Measured properties

MgO (Fm-3m, periclase) | lab-measured | bulk modulus 162.2 GPa
Si | lab-measured | bulk modulus 104 GPa
Ag0.96Au0.04 (294 K) | lab-measured | bulk modulus 103.2 GPa
Mg0.94Fe0.06SiO3 (orthorhombic pyroxene, adiabatic, 298 K) | lab-measured | bulk modulus 102.3 GPa
BeO (ceramic, α, 99.5% pure, density 2.90 g/cm3) | lab-measured | bulk modulus 241 GPa
TiO2 (I41/amd, anatase, isothermal, 298 K) | lab-measured | bulk modulus 190 GPa
KCoF3 (Pm-3m, perovskite, isothermal, 298 K) | lab-measured | bulk modulus 76.49 GPa
Se (298 K) | lab-measured | bulk modulus 9.1 GPa
Pd77.5Ni6Si16.5 (amorphous) | lab-measured | bulk modulus 170 GPa
MgF2 | lab-measured | bulk modulus 99.1 GPa
Co74Fe6B20 (amorphous, metallic glass, derived from measured elastic constants, 298 K) | lab-measured | bulk modulus 162 GPa
C (Fd-3m, diamond, 1600 K) | lab-measured | bulk modulus 415 GPa
MgF2 (P42/mnm, rutile type) | lab-measured | bulk modulus 101 GPa
RbCl (Fm-3m, rocksalt, isothermal, from compiled compressibilities, 298 K) | lab-measured | bulk modulus 15.6 GPa
Lu2SiO5 | lab-measured | bulk modulus 135 GPa
Mg0.44Fe0.56O (magnesiowüstite, slightly cation-deficient, contains some Fe3+) | lab-measured | bulk modulus 156 GPa